[experimental] CePt4Ge12 (Im-3, filled skutterudite, for Ce-Ge): bond length = 3.32 Å